compound	magnetic order (experimental)
ErBa2Cu3O7 (orthorhombic)	antiferromagnetic
DyRh4B4 (I4/mmm, body-centred tetragonal (I4/mmm), high-pressure synthesised, coexists with superconductivity below 4.5 K)	ferromagnetic
ErRh4B4 (normal state below reentrant transition at 0.71 K on cooling)	ferromagnetic
YbCl3	antiferromagnetic